Reported measurements

| formula | unit cell, lab-measured |
|---|---|
| Fe2AlB2 (Mn2AlB2 type) | a = 2.923 Å, b = 11.046 Å, c = 2.875 Å |
| Li14Zn(GeO4)4 (powder, γII-Li3PO4 type) | a = 10.868 Å, b = 6.222 Å, c = 5.168 Å |
| Mn0.10Ti0.90O (Fm-3m, NaCl type) | a = 4.176 Å |
| BaAl2Si2O8(H2O) (cymrite, true cell) | a = 42.6 Å, c = 7.67 Å |